Ag2S (α-orthorhombic, 298 K) by measurement -> standard entropy 144 J/(mol K)
Ga2O3 (β, monoclinic) by measurement -> standard entropy 85 J/(mol K)
VO1.24 (298 K) by measurement -> standard entropy 39 J/(mol K)
Ru (298 K) by measurement -> standard entropy 29 J/(mol K)
MgAl2O4 (Fd-3m, spinel, assessed for consistency with phase equilibria, 298 K) by measurement -> standard entropy 85 J/(mol K)
CuSO4(H2O)3 by measurement -> standard entropy 221 J/(mol K)
Ce2O3 (trigonal) by measurement -> standard entropy 148 J/(mol K)
Rb (298 K) by measurement -> standard entropy 76 J/(mol K)
KI (298.15 K) by measurement -> standard entropy 106 J/(mol K)
V (298 K) by measurement -> standard entropy 29 J/(mol K)
CrO3 (298 K) by measurement -> standard entropy 72 J/(mol K)
NaF (villiaumite, 298 K) by measurement -> standard entropy 52 J/(mol K)
Rb2S by measurement -> standard entropy 134 J/(mol K)
Ce2O3 (298 K) by measurement -> standard entropy 151 J/(mol K)
Ge (Fd-3m, diamond structure, 298.15 K) by measurement -> standard entropy 31 J/(mol K)
Ag2S (argentite, 298 K) by measurement -> standard entropy 151 J/(mol K)
Na3VO4 (298 K) by measurement -> standard entropy 190 J/(mol K)
CaSeO4(H2O)2 (derived from Gibbs energy and enthalpy, 298.15 K) by measurement -> standard entropy 199 J/(mol K)
Ca(OH)2 (P-3m1, portlandite, 298.15 K) by measurement -> standard entropy 83 J/(mol K)
CaF2 (Fm-3m, fluorite, 298 K) by measurement -> standard entropy 69 J/(mol K)
Fe2O3 (hematite, 298 K) by measurement -> standard entropy 87 J/(mol K)
Na2CO3 (298.15 K) by measurement -> standard entropy 135 J/(mol K)
S (orthorhombic, 298 K) by measurement -> standard entropy 32 J/(mol K)
Cs2SO4 (298 K) by measurement -> standard entropy 212 J/(mol K)